formula & method & density [g/cm³] \\
\hline
Ba2Ni2Fe12O22 (Y-type hexaferrite, X-ray density) & experiment & 5.4 \\
Pd5Pu3 (Cmcm, orthorhombic, X-ray density) & experiment & 12.98 \\
Dy6Ge2.5S14 (hexagonal, calculated from X-ray cell) & experiment & 5.59 \\
SiO2 (tridymite, 273 K) & experiment & 2.262 \\
Ni2Si (orthorhombic, 298 K) & experiment & 7.4 \\
PbWO4 & experiment & 8.23 \\
UAl2 (293 K) & experiment & 8.1 \\
FeZn7 (δ, hexagonal) & experiment & 7.25 \\
SrS (Fm-3m, NaCl type) & experiment & 3.64 \\
NH4Cl (salammoniac) & experiment & 1.5 \\
CoFe2O4 (spinel) & experiment & 5.29 \\
CsNb6Cl12O2 (P21/c, X-ray density, 295 K) & experiment & 3.853 \\
Ag3SbS3 (R3c, pyrargyrite, specific gravity of natural mineral) & experiment & 5.85 \\
Au5Sn (ζ′, hcp) & experiment & 17.08 \\
MnO2 (pyrolusite, given as specific gravity) & experiment & 5.026 \\
Ca4Mg(B4O6(OH)6)(CO3)2 (borcarite) & experiment & 2.77 \\
BaSO4 (barytes, 293 K) & experiment & 4.5 \\
Yb & experiment & 6.95 \\
C (listed as crystal, 298 K) & experiment & 3.52 \\
PbO (red) & experiment & 9.355 \\
Fe2O3 (hematite, mean specific gravity of gem material) & experiment & 5.2 \\
BN (α) & experiment & 2.25 \\
Mg2SiO4 (Pnma, forsterite) & experiment & 3.23 \\
Pb7Sb12S25 (P-1, robinsonite, synthetic crystals) & experiment & 5.27 \\